Measured properties

formula	unit cell (experimental)
Fe0.4SnMo6S8	a = 9.23 Å
LiNi0.6Co0.1Mn0.3O2 (R-3m, powder, α-NaFeO2 type, 3.67% Li/Ni site mixing)	a = 2.862 Å, c = 14.198 Å
AgGd (Pm-3m, CsCl type, 298 K)	a = 3.65 Å
WB2 (film, hexagonal, tentative phase assignment, fine-grained in amorphous film)	a = 3.09 Å, c = 3.04 Å
TiFe2 (P63/mmc, MgZn2 type)	a = 4.779 Å, c = 7.761 Å
Cu2Te (P6/mmm, α, 298 K)	a = 4.237 Å, c = 7.274 Å
CdSe0.55Te0.45 (F-43m, powder, sphalerite)	a = 6.28 Å
TaOs (P42/mnm, D8b)	a = 9.91 Å, c = 5.1 Å
TlBa2Ca2Cu3O9 (Tl-1223, oxygen-deficient, O9-delta)	a = 3.853 Å, c = 15.913 Å
CdGa2Se4 (I-4, thiogallate type (defect chalcopyrite))	c = 10.805 Å
Ni2PSn (T5, Ni2PSn type)	c = 5.086 Å
K2Se (Fm-3m, antifluorite)	a = 7.692 Å